## La10Si5.4Fe0.6O26.7 (P63/m, apatite, for O, 673 to 823 K)
Experimental results
activation energy of ionic conduction: 0.89 eV

## PbI2 (low-temperature term, attributed to iodide ions, for I)
Experimental results
activation energy of ionic conduction: 0.4059 eV

## HUO2AsO4(H2O)4 (proton conduction, hydrated, for H)
Experimental results
activation energy of ionic conduction: 0.27 eV

## Ce0.8Sm0.18Sr0.02O1.89 (ceramic, total conductivity in air, oxygen content nominal, for O, 623 to 873 K)
Experimental results
activation energy of ionic conduction: 0.82 eV

## (ThO2)0.92(Y2O3)0.08 (Fm-3m, fluorite, oxygen pressure below 1e-5 atm, for O, 1273 to 1673 K)
Experimental results
activation energy of ionic conduction: 1.42 eV

## KH2PO4 (undoped, below 180 C, for H)
Experimental results
activation energy of ionic conduction: 0.53 eV

## NaCl (extrinsic, low-temperature range, 643 to 833 K)
Experimental results
activation energy of ionic conduction: 0.88 eV

## Ce0.91Ca0.09O1.91 (Fm-3m, ceramic, fluorite, for O)
Experimental results
activation energy of ionic conduction: 0.83 eV

## NaBrO3 (thermally generated vacancies, from log conductivity vs 1/T, for Na, 455 to 573 K)
Experimental results
activation energy of ionic conduction: 1.1 eV

## Cu1.90Li0.10S (superionic, total ionic conduction, mixed Cu and Li cations, 628 K)
Experimental results
activation energy of ionic conduction: 0.37 eV

## Na2SiS3 (amorphous, glass, for Na)
Experimental results
activation energy of ionic conduction: 0.43 eV

## Tl4Cl6 (extrinsic, below 450 K, from log(sigma T) vs 1/T, for Tl)
Experimental results
activation energy of ionic conduction: 0.51 eV

## Li6.5La2.5Ba0.5ZrTaO12 (garnet, for Li)
Experimental results
activation energy of ionic conduction: 0.31 eV

## Zr0.85Mn0.15O1.85 (ceramic, cubic, from total conductivity in air, sigma T fit, for O, 673 to 1273 K)
Experimental results
activation energy of ionic conduction: 0.86 eV

## (ZrO2)0.905(Y2O3)0.095 (film, cubic, below 650 C, textured film 60 nm to 2 um thick on MgO, in-plane, approximate average, for O)
Experimental results
activation energy of ionic conduction: 1.1 eV

## Na1.25Al11O17.125 (P63/mmc, β-alumina, for Na, in the basal plane)
Experimental results
activation energy of ionic conduction: 0.13 eV

## Al2O3 (α, Ti-doped, extrinsic)
Experimental results
activation energy of ionic conduction: 3.77 eV

## Ce0.93Sr0.07O1.93 (for O)
Experimental results
activation energy of ionic conduction: 0.58 eV

## H3PMo12O40(H2O)29 (for H)
Experimental results
activation energy of ionic conduction: 0.15 eV

## Y0.05Mo0.05Er0.10Bi0.80O1.575 (Fm-3m, ceramic, cubic fluorite, low-temperature range, for O, 723 to 873 K)
Experimental results
activation energy of ionic conduction: 0.9875 eV

## KGaSi3O8 (orthoclase, high-temperature branch above the conductivity kink, for K, 823 to 1073 K)
Experimental results
activation energy of ionic conduction: 0.87 eV

## Li5GaO4 (polycrystal, for Li, 393 to 653 K)
Experimental results
activation energy of ionic conduction: 0.85 eV

## LiF (813 to 993 K)
Experimental results
activation energy of ionic conduction: 2.07 eV

## BaZr0.99Y0.01O3 (ceramic, cubic perovskite, total conductivity, wet N2 or Ar, 95% dense, oxygen-deficient)
Experimental results
activation energy of ionic conduction: 0.61 eV

## NaAl11O17 (β-alumina, activation energy of effective Na mobility, no 1/T in prefactor, for Na)
Experimental results
activation energy of ionic conduction: 0.14 eV

## Na3Zr1.5Sc0.5Si1.5P1.5O12 (C2/c, NASICON, monoclinic, for Na, 295 K)
Experimental results
activation energy of ionic conduction: 0.23 eV

## PbZr0.53Ti0.47O3 (ceramic, bulk grains, attributed to oxygen vacancies, for O)
Experimental results
activation energy of ionic conduction: 1.1 eV

## NaF (Fm-3m, NaCl structure, close to melting point)
Experimental results
activation energy of ionic conduction: 2.25 eV

## La2O3 (lower temperature range, probably extrinsic, 973 to 1273 K)
Experimental results
activation energy of ionic conduction: 1.46 eV

## Mg0.6Al0.2Ti1.8(PO4)3 (for Mg)
Experimental results
activation energy of ionic conduction: 1.33 eV

## LiAl11O17 (β-alumina, for Li)
Experimental results
activation energy of ionic conduction: 0.19 eV

## KBr (intrinsic, high-temperature region, for K)
Experimental results
activation energy of ionic conduction: 2.03 eV